## Se4N4 (monoclinic)
Measured results
unit cell: a = 9.65 Å, b = 9.73 Å, c = 6.47 Å

## ZrP (α, cubic)
Measured results
unit cell: a = 5.27 Å

## Na0.32WO3
Measured results
unit cell: a = 3.813 Å

## Be3N2 (β)
Measured results
unit cell: a = 2.841 Å, c = 9.693 Å